Measured properties

Researchers measured Fe2P4O12 (powder) and found that its unit cell is a = 11.942 Å, b = 8.37 Å, c = 9.936 Å.
Researchers measured Rb (Im-3m, bcc, 293 K) and found that its unit cell is a = 5.705 Å.
When TaS2 (P-3m1, CdI2 type) is measured, the unit cell is c = 5.897 Å.
Researchers measured Pd3P2S8 (trigonal) and found that its unit cell is a = 6.836 Å, c = 7.239 Å.
Researchers measured Al2SiO5 (andalusite, 1073 K) and found that its unit cell is a = 7.876 Å, b = 7.957 Å, c = 5.566 Å.
When AgAuS (petrovskaite) is measured, the unit cell is a = 4.943 Å, b = 6.67 Å, c = 7.221 Å.
Researchers measured CdS (F-43m, zincblende, synthetic) and found that its unit cell is a = 5.82 Å.
Researchers measured SnS2 (P-3m1, CdI2 type (C6)) and found that its unit cell is c = 5.891 Å.
When LiNi0.3133Mn0.3133Co0.3133Mg0.06O2 (powder, layered rock-salt, rhombohedral) is measured, the unit cell is a = 2.865 Å, c = 14.259 Å.
When CdY2Se4 (Fd-3m, spinel) is measured, the unit cell is a = 11.65 Å.
Researchers measured VSe2 and found that its unit cell is a = 3.352 Å.
Researchers measured TiC0.9 and found that its unit cell is a = 4.329 Å.
Researchers measured NaMg2CrSi3O10 (krinovite) and found that its unit cell is a = 10.238 Å, b = 10.642 Å, c = 8.78 Å.
When SiC (P63mc, 4H, may contain about 1 at% Al) is measured, the unit cell is a = 3.08 Å.
Researchers measured TlAs5S8 (bernardite) and found that its unit cell is a = 15.65 Å, b = 8.04 Å, c = 10.75 Å.
Researchers measured Cu2MnGeSe4 (orthorhombic) and found that its unit cell is a = 7.979 Å.
Researchers measured ZnO (P63mc, wurtzite) and found that its unit cell is a = 3.241 Å, c = 5.196 Å.
When SnO2 (P42/mnm, film, rutile, sol-gel film on FTO glass, annealed at 500 C) is measured, the unit cell is a = 4.771 Å.
Researchers measured Mg3Si2O5(OH)4 (P31m, lizardite, natural serpentinite sample) and found that its unit cell is c = 7.335 Å.
Researchers measured Na3InF6 (α, monoclinic) and found that its unit cell is a = 5.643 Å, b = 5.844 Å, c = 8.19 Å.
Researchers measured Er2GeO5 (monoclinic, unique axis c setting) and found that its unit cell is a = 14.86 Å, b = 10.56 Å, c = 6.83 Å.
Researchers measured Mg12NiY (18R-LPSO) and found that its unit cell is a = 11.12 Å, b = 19.26 Å, c = 46.89 Å.
Researchers measured Cu2ZnSiS4 (orthorhombic, wurtzite-derived) and found that its unit cell is c = 6.135 Å.
Researchers measured Ni2GeO4 (Fd-3m, spinel) and found that its unit cell is a = 8.231 Å.
When Be3N2 (P63/mmc, hexagonal high-temperature form) is measured, the unit cell is a = 2.841 Å, c = 9.693 Å.
When EuFBr (P4/nmm, PbFCl type) is measured, the unit cell is a = 4.219 Å, c = 7.312 Å.
Researchers measured Fe0.5Al1.5GeO5 (powder, andalusite, 298 K) and found that its unit cell is a = 8.012 Å, b = 8.15 Å, c = 5.757 Å.
Researchers measured YbAgGe (P-62m, ZrNiAl type, 298 K) and found that its unit cell is a = 7.05 Å, c = 4.14 Å.
When KAl0.973Fe0.027Si2O6 (leucite, tetragonal, synthesised at 1210 °C, 1 atm; nominal composition) is measured, the unit cell is a = 13.091 Å, c = 13.749 Å.
Researchers measured Ca(BH4)2(H2O) and found that its unit cell is a = 8.2 Å, b = 5.837 Å, c = 11.851 Å.
When NaBrO3 (NaCl type (radical centres)) is measured, the unit cell is a = 6.69 Å.
When PrBa2(Cu0.99Fe0.01)3O6.9 (tetragonal) is measured, the unit cell is a = 3.9 Å, c = 11.66 Å.